Experiment gives Al(OH)3 (at 589 nm, I, middle principal value) a refractive index of 1.566.
Experiments find that KHCO3 (at 589 nm, monoclinic) has a refractive index of 1.482.